Laboratory data

Measurements on Ge (for Ni, 973 to 1123 K) yield an activation energy of diffusion of 0.9 eV.
By experiment, one obtains for PbCl2 (for Cl) an activation energy of diffusion of 0.48 eV.